Experimental results

[experimental] Cu (dilute 57Fe in Cu, against stainless steel, for Fe, 298 K): isomer shift = 0.315 mm/s
[experimental] FeCO3 (siderite, relative to Fe metal, for Fe): isomer shift = 1.23 mm/s